## NaHf2(PO4)3 (directly measured density)
Experimental results
density: 4.42 g/cm³

## Ce2(WO4)3 (298 K)
Experimental results
density: 6.77 g/cm³

## Nd6CoGe2S14 (hexagonal, X-ray density)
Experimental results
density: 4.968 g/cm³

## MgTi2O4 (Fd-3m, spinel)
Experimental results
density: 4.05 g/cm³

## WTe2 (orthorhombic)
Experimental results
density: 9.51 g/cm³

## Cr
Experimental results
density: 7.191 g/cm³

## NaCN (Fm-3m, cubic, NaCl type (NaCN I), 413 K)
Experimental results
density: 1.564 g/cm³

## As2S3 (orpiment)
Experimental results
density: 3.48 g/cm³